composition & method & Debye temperature [K] \\
\hline
Mo (chosen to fit specific heat at 100-300 K, calorimetric, 100 to 300 K) & experiment & 375 \\
WSi2 (Bloch-Grüneisen fit, current along given direction, along [001], resistivity) & experiment & 613 \\
RbBr & experiment & 149 \\
Y3Fe5O12 (Ia-3d, garnet, elastic) & experiment & 562 \\
Mg2Al14O23 (Fd-3m, spinel, elastic, 298 K) & experiment & 890.5 \\
Ru (0 K) & experiment & 600 \\
LaB6 (calorimetric) & experiment & 438 \\
Ag (calorimetric, 0 K) & experiment & 228 \\